Task: give the experimental result for HfBe13.
Answer: density 3.9 g/cm³